Experimental results

CdMo5S6 (upper end of transition, lower end 2.60 K) by measurement -> superconducting temperature 2.7 K
Ti2InC (P63/mmc, polycrystal, Cr2AlC type) by measurement -> superconducting temperature 3.1 K
YBa2Cu3O7 (123) by measurement -> superconducting temperature 90 K
YBa2Cu2.9Ni0.1O6.92 (ceramic, as-synthesized, slow cooled in O2) by measurement -> superconducting temperature 80 K